Researchers measured Zr(HPO4)2(H2O) (298 K) and found that its formation enthalpy is -3460 kJ/mol.

When CaO2 (tetragonal) is measured, the formation enthalpy is -659 kJ/mol.

When H3BO3 (triclinic, 298 K) is measured, the formation enthalpy is -1090 kJ/mol.

Researchers measured InI (298 K) and found that its formation enthalpy is -116 kJ/mol.